Reported measurements

According to lab measurements, Au (300 K) has a Young's modulus of 78.5 GPa.
According to lab measurements, Al (typical conductor material) has a Young's modulus of 68.6 GPa.
According to lab measurements, Ti0.34Al0.66N (film, PVD coating on cemented carbide, as-deposited, coating-only value) has a Young's modulus of 570 GPa.
In the laboratory, Al2O3 (R-3c, ceramic, corundum, 0% porosity, 298 K) shows a Young's modulus of 403.45 GPa.
In the laboratory, ZrO2 (ceramic, structural ceramic) shows a Young's modulus of 206 GPa.
According to lab measurements, Al2O3 (ceramic, Al23 grade) has a Young's modulus of 350 GPa.
According to lab measurements, Al87Co8.7Ce4.3 (amorphous) has a Young's modulus of 63 GPa.
In the laboratory, Al87Fe8.7Gd4.3 (amorphous, annealed 5 min at 190 C) shows a Young's modulus of 43 GPa.
In the laboratory, Mo (Im-3m, bcc, 773 K) shows a Young's modulus of 283 GPa.
In the laboratory, Mn3(Cu0.6Si0.15Ge0.25)N (antiperovskite) shows a Young's modulus of 111.2 GPa.
According to lab measurements, UO2 (ceramic, typical ceramic) has a Young's modulus of 200 GPa.
In the laboratory, Th (wrought, annealed, 298 K) shows a Young's modulus of 68.9 GPa.
According to lab measurements, B4C (ceramic, typical polycrystalline ceramic, density 2.52 g/cm3) has a Young's modulus of 448 GPa.
In the laboratory, Ta2O5 (film, dual ion beam sputtered) shows a Young's modulus of 133 GPa.
In the laboratory, Si3N4 (ceramic, indicative value, varies with processing and porosity) shows a Young's modulus of 310 GPa.
According to lab measurements, CaF2 (polycrystal) has a Young's modulus of 108 GPa.
According to lab measurements, Bi2Se3 (film, 360 nm film on c-plane sapphire) has a Young's modulus of 70 GPa.
According to lab measurements, Al2O3 (R-3c, polycrystal, α, commercial fibre, >99% pure, about 97% dense) has a Young's modulus of 373 GPa.
In the laboratory, BeO (ceramic) shows a Young's modulus of 378 GPa.
In the laboratory, Si (along [100]) shows a Young's modulus of 142 GPa.
According to lab measurements, Cr3C2 (orthorhombic) has a Young's modulus of 385 GPa.
According to lab measurements, Al2O3 (ceramic, 99.5% pure, >99% dense, 17 um grains) has a Young's modulus of 372 GPa.
According to lab measurements, SiO2 (amorphous, bulk) has a Young's modulus of 71.7 GPa.
In the laboratory, BAs (cubic) shows a Young's modulus of 326 GPa.